Reported measurements

formula	core-level binding energy (measured) [eV]
Ce2O3 (3d5/2, lower-energy main peak of doublet, for Ce)	884
HgS (2p3/2, for S)	161